Laboratory data

Zn0.95Fe0.05S (sphalerite, centre shift vs Fe, tetrahedral Fe2+, for Fe, 298 K) by measurement -> isomer shift 0.67 mm/s
BaFeSi4O10 (gillespite, against metallic iron; square-planar Fe2+, for Fe, 298 K) by measurement -> isomer shift 0.76 mm/s
CaLaBaCu2.85Fe0.15O7 (P4/mmm, relative to metallic Fe at RT; doublet B, Fe at Cu(1) site, fivefold pyramidal oxygen coordination, for Fe, 298 K) by measurement -> isomer shift 0.114 mm/s
RuO2 (99Ru, relative to Ru metal, for Ru) by measurement -> isomer shift -0.25 mm/s